Ni49.7Mn29.3Ga21.0 (10M martensite, nominal ingot composition, actual varies along ingot; easy axis c) | experimental | magnetic anisotropy constant 0.18 MJ/m³